Laboratory data

[measured] AgCl (collinear interstitialcy, for Ag): interstitial migration energy = 0.02 eV
[measured] Si (motion in <111> and <100> directions, neutron-irradiated, containing B and O, for Si): interstitial migration energy = 0.29 eV
[measured] Cu (activation enthalpy, self-interstitial, for Cu): interstitial migration energy = 0.12 eV
[measured] BaF2 (Fm-3m, fluorite, anion interstitial, well below Tc, for F): interstitial migration energy = 0.7 eV